| formula | formation enthalpy [kJ/mol], measured |
|---|---|
| As2O3 (Fd-3m, arsenolite, 298 K) | -657 |
| LuCl3 (298 K) | -954 |